Laboratory data

- CuInSSe (I-42d, chalcopyrite): unit cell (experimental) a = 5.653 Å, c = 11.264 Å
- In2Te3 (F-43m, zinc blende, cation-vacancy zinc-blende subcell): unit cell (experimental) a = 6.158 Å
- CoZn (P4132, A13): unit cell (experimental) a = 6.319 Å
- Na0.891K0.009Ba0.1Nb0.9Ti0.1O3 (ceramic, tetragonal, 298 K): unit cell (experimental) a = 3.925 Å, c = 3.959 Å
- Au2S (Pn-3m, Cu2O type, metastable compound): unit cell (experimental) a = 5.02 Å
- Gd (P63/mmc, α, hcp): unit cell (experimental) a = 3.636 Å, c = 5.783 Å
- Bi2(TeO3)2(SeO4): unit cell (experimental) a = 8.1 Å, b = 7.484 Å, c = 14.822 Å
- KF (cF8): unit cell (experimental) a = 5.35 Å
- HgTe (F-43m, zincblende, 298 K): unit cell (experimental) a = 6.43 Å
- NbSe2 (P63/mmc, 2Ha-NbS2 type): unit cell (experimental) a = 3.444 Å, c = 12.552 Å
- Fe0.51Pt0.49 (P4/mmm, film, L1_0, epitaxial (001) film on MgO, order parameter 0.93): unit cell (experimental) a = 3.863 Å, c = 3.71 Å
- Mo2B5 (rhombohedral, hexagonal axes; Mo-rich, about 68.2-70 at.% B): unit cell (experimental) a = 3.011 Å, c = 20.93 Å
- NH4Br (Fm-3m, β, rock-salt): unit cell (experimental) a = 6.9 Å
- NdPt0.25Ga3.75 (I4/mmm, BaAl4 type): unit cell (experimental) a = 4.303 Å, c = 10.102 Å
- Ca10(SiO4)3(SO4)3(OH)2 (hydroxylellestadite, hexagonal): unit cell (experimental) c = 6.92 Å
- IrP2 (arsenopyrite, 298 K): unit cell (experimental) a = 5.745 Å
- PrP5O14 (monoclinic I): unit cell (experimental) c = 13.08 Å
- Ti0.6Rh0.4 (Pm-3m, CsCl type, annealed 800 to 1200 C): unit cell (experimental) a = 3.121 Å
- FePd3 (Pm-3m, powder, AuCu3 type, partially ordered, 9% Pd on Fe sites): unit cell (experimental) a = 3.853 Å
- Ni5As2 (hexagonal): unit cell (experimental) a = 6.815 Å, c = 12.506 Å
- Fe2RhS4 (spinel): unit cell (experimental) a = 9.87 Å
- Al3Zr (Pm-3m, L1_2, metastable precipitates in rapidly solidified Al-Zr alloy): unit cell (experimental) a = 4.05 Å
- Ta2Si (I4/mcm, tetragonal): unit cell (experimental) a = 6.145 Å, c = 5.029 Å
- Rb2NaPdF6 (Fm-3m, cubic, 393 K): unit cell (experimental) a = 8.5 Å
- K2H(IO3)2Cl: unit cell (experimental) a = 15.032 Å, b = 6.574 Å, c = 8.571 Å
- Co(OH)1.5Cl0.5 (α, CdI2 type): unit cell (experimental) c = 5.5 Å
- YBa2Cu3O6.9: unit cell (experimental) a = 3.82 Å, b = 3.885 Å, c = 11.683 Å
- Ca0.25Fe0.75SiO3 (clinopyroxene): unit cell (experimental) a = 9.781 Å, b = 9.072 Å, c = 5.246 Å
- Al2BeC2 (hexagonal): unit cell (experimental) a = 3.298 Å, c = 21.52 Å
- Pb2(UO2)TeO6 (markcooperite): unit cell (experimental) a = 5.722 Å, b = 7.748 Å, c = 7.889 Å
- TiMn2 (P63/mmc, MgZn2 type): unit cell (experimental) a = 4.831 Å, c = 7.939 Å
- Sm (hcp (nonprimitive), along c): unit cell (experimental) c = 26.207 Å